Experimental results

[measured] Li3AsO4 (298 K): formation enthalpy = -1700 kJ/mol
[measured] NaHF2 (298 K): formation enthalpy = -920 kJ/mol
[measured] AuCl (298 K): formation enthalpy = -33 kJ/mol
[measured] NaO2 (298 K): formation enthalpy = -261 kJ/mol
[measured] CdBr2 (298 K): formation enthalpy = -314 kJ/mol
[measured] NaH2PO4(H2O)2 (298 K): formation enthalpy = -2130 kJ/mol
[measured] UBr3I (298.15 K): formation enthalpy = -728 kJ/mol
[measured] Y2WO6: formation enthalpy = -2930 kJ/mol
[measured] Cr3C2 (orthorhombic, 298 K): formation enthalpy = -89 kJ/mol
[measured] PtBr2 (cubic): formation enthalpy = -100 kJ/mol
[measured] RbF (298 K): formation enthalpy = -552 kJ/mol
[measured] HfO2 (298 K): formation enthalpy = -1110 kJ/mol
[measured] MnO(OH) (monoclinic, 298 K): formation enthalpy = -577 kJ/mol
[measured] CuFeO2 (α, 298 K): formation enthalpy = -513 kJ/mol
[measured] MnSiO3 (rhodonite, 298.15 K): formation enthalpy = -1320 kJ/mol
[measured] K2SeO4 (298.15 K): formation enthalpy = -1120 kJ/mol